formula & method & heat capacity [J/(mol K)] \\
\hline
CaCO3 (calcite, 298.15 K) & experiment & 82.99 \\
Al2O3 (ruby, Cr-doped, 1.6e19 cm-3, 300 K) & experiment & 77.5 \\
NaNO3 (273 K) & experiment & 88.1 \\
TlBr (Pm-3m, CsCl type, 298 K) & experiment & 52.56 \\